Ca0.57Fe1.59Mg0.81Mn0.03Al2Si3O12 (Ia-3d, at 589 nm, garnet, natural garnet, composition from end-member percentages) | experimental | refractive index 1.78
LiAlFPO4 (at 589 nm, amblygonite, least principal value) | experimental | refractive index 1.59
P (at 656 nm, isometric (colorless or yellow)) | experimental | refractive index 2.093
MgAl2(SO4)4(H2O)22 (at 589 nm, middle principal value) | experimental | refractive index 1.48